Laboratory data

In the laboratory, CdTe (interface Fermi level relative to valence band maximum, with Au) shows a Schottky barrier for holes of 0.73 eV.